Reported measurements

## ErVO4 (I41/amd, for V-O)
Experimental results
bond length: 1.7 Å

## Cu2FeSnS4 (I-42m, for Sn-S)
Experimental results
bond length: 2.4 Å

## RbPaF6 (Cmce, orthorhombic, bridging fluorines, for Pa-F)
Experimental results
bond length: 2.4 Å

## V8O15 (P-1, Magnéli phase, triclinic, V5-V7 sites, in chain, metallic phase, for V-V, 298 K)
Experimental results
bond length: 2.8 Å

## NiSeO4(H2O)6 (P41212, NiSO4.6H2O type, Se-O(4), for Se-O)
Experimental results
bond length: 1.7 Å

## CuCrO2 (mcconnellite, for Cu-O)
Experimental results
bond length: 1.9 Å

## CdCe (Pm-3m, CsCl type, for Cd-Ce)
Experimental results
bond length: 3.4 Å

## (NH4)2Cd2(SO4)3 (Cd(1) site, shorter of two Cd-O distances, for Cd-O, 298 K)
Experimental results
bond length: 2.2 Å

## Au (for Au-Au)
Experimental results
bond length: 2.9 Å

## Rb2CrO4 (orthorhombic β-K2SO4 type, mean for other of two Rb sites, for Rb-O)
Experimental results
bond length: 3.1 Å

## K (for K-K)
Experimental results
bond length: 4.5 Å

## Mn (Fm-3m, γ-Mn (fcc), phase stable above 1368 K, for Mn-Mn)
Experimental results
bond length: 2.7 Å

## ZrW2O8 (P213, W1 site, terminal oxygen, for W-O, 298 K)
Experimental results
bond length: 1.7 Å

## PdF2 (cubic, distorted fluorite type, for Pd-F)
Experimental results
bond length: 2.2 Å

## K3WOS3Cl (Pca21, for W-O)
Experimental results
bond length: 1.8 Å

## MnGeO3 (Pbca, orthopyroxene (enstatite type), mean over GeO4 tetrahedra, for Ge-O)
Experimental results
bond length: 1.8 Å